compound	work function (lab-measured) [eV]
Sb	4.6
Al (film, 298 K)	4.1
Ga	4.2
GaAs ((111) face, n-type)	5.13
Ba (film, film on Ta)	2.66
GaP	4.3
Ge (Fd-3m, diamond, 300 K)	4.4
CaB6	2.9
W ((111) face, bcc)	4.47
W ((320) face)	4.29
SrRuO3 (film)	5.2
U (approximate, surface state affects value)	3.45
CrB2 (extrapolated to 0 K from linear high-temperature dependence)	3.18
W ((001) face)	4.44
ZrB	4.5
Pd (given as minus the chemical potential of the bulk metal)	5.12
Mo (Richardson plot value, not corrected for temperature dependence, 1300 to 2100 K)	4.37
Ti (1300 to 1600 K)	4
SiC (in vacuum, 1700-1800 K)	3.95
Ag (film)	4.44
Ta (bcc)	4.25
Pt (Fm-3m, fcc, thermal work function)	5.3
LaB6 ((111) face)	2.9
LuB6 (thermionic)	3